## MoC (293 to 1673 K)
Lab-measured results
linear thermal expansion coefficient: 7 10⁻⁶/K